Values from experiment

compound, source, linear thermal expansion coefficient [10⁻⁶/K]
"La0.8Sr0.2Fe0.8Cr0.2O3 (rounded value, listed for 800 °C under reducing conditions)", measured, 12
"C (graphite, along c, 100 K)", measured, 17.6
La0.7Ca0.3Cr0.85Co0.05Fe0.05Ni0.05O3 (513 to 1273 K), measured, 10.8
"SiO2 (amorphous, fused silica, 1073 to 1273 K)", measured, 0.42